Laboratory data

## LiCl (adiabatic)
Lab-measured results
bulk modulus: 31.8 GPa

## RbMnF3 (Pm-3m, cubic perovskite, adiabatic, from single-crystal elastic constants, 300 K)
Lab-measured results
bulk modulus: 67.5 GPa

## MgSiO3 (perovskite, 298 K)
Lab-measured results
bulk modulus: 268 GPa

## Cr (Im-3m, bcc, 300 K)
Lab-measured results
bulk modulus: 162.9 GPa

## Ag (from single-crystal elastic constants, 298 K)
Lab-measured results
bulk modulus: 101.2 GPa

## PbZrO3 (orthorhombic (I), Birch-Murnaghan fit with K' fixed at 4)
Lab-measured results
bulk modulus: 154 GPa

## Co2SiO4 (olivine, adiabatic, 298 K)
Lab-measured results
bulk modulus: 148 GPa

## Au (zero-temperature value, 0 K)
Lab-measured results
bulk modulus: 180.3 GPa